{"formula": "RaSe (Fm-3m, NaCl type (B1), for Ra-Se)", "source": "measured", "bond length [Å]": 3.4}
{"formula": "Cu60Zr40 (amorphous, longer of two subshells, for Cu-Cu)", "source": "measured", "bond length [Å]": 3}
{"formula": "K2MoOCl5 (halogen cis to O, for Mo-Cl)", "source": "measured", "bond length [Å]": 2.39}
{"formula": "Ba2CuF6 (shortest 2 of 6 bonds, for Cu-F)", "source": "measured", "bond length [Å]": 1.85}
{"formula": "Ba2BiInS5 (Cmc21, shortest, for In-S, 293 K)", "source": "measured", "bond length [Å]": 2.447}
{"formula": "Ce (Fm-3m, fcc, low-temperature, collapsed phase below -150 C, for Ce-Ce)", "source": "measured", "bond length [Å]": 3.429}
{"formula": "HfTe5 (orthorhombic, shortest anion-anion pair, for Te-Te)", "source": "measured", "bond length [Å]": 2.763}
{"formula": "VO2 (P21/c, monoclinic, low-temperature, shortest of six V-O distances, for V-O)", "source": "measured", "bond length [Å]": 1.7628}
{"formula": "SrCuO2 (Cu1-O1 bond in double chains, for Cu-O)", "source": "measured", "bond length [Å]": 1.91}
{"formula": "Ca3Si2O10H6 (afwillite, Si(2)-O(5), for Si-O)", "source": "measured", "bond length [Å]": 1.6}
{"formula": "Fe2O3 (R-3c, hematite, shorter of two distances, for Fe-O)", "source": "measured", "bond length [Å]": 1.945}
{"formula": "Xe (solid, for Xe-Xe)", "source": "measured", "bond length [Å]": 4.34}